Reported measurements

- KAl2(AlSi3O10)(OH)2 (muscovite, natural mineral, perpendicular to cleavage plane, along c): linear thermal expansion coefficient (experimental) 17 10⁻⁶/K
- Au (Fm-3m, fcc, 293 to 373 K): linear thermal expansion coefficient (experimental) 14.4 10⁻⁶/K
- TiAl (293 to 1343 K): linear thermal expansion coefficient (experimental) 11.43 10⁻⁶/K
- GaP (F-43m, zincblende, average): linear thermal expansion coefficient (experimental) 5.78 10⁻⁶/K
- Fe (α, 600 K): linear thermal expansion coefficient (experimental) 15.2 10⁻⁶/K
- ThO2 (293 K): linear thermal expansion coefficient (experimental) 8.21 10⁻⁶/K
- Ti (polycrystal, alpha, commercially pure, 273 to 493 K): linear thermal expansion coefficient (experimental) 8.9 10⁻⁶/K
- Co (298 to 1473 K): linear thermal expansion coefficient (experimental) 14.6 10⁻⁶/K